Experimental results

## Be (298 K)
Experimental results
Young's modulus: 274.59 GPa

## Ba (Im-3m, bcc, annealed, 300 K)
Experimental results
Young's modulus: 12.8 GPa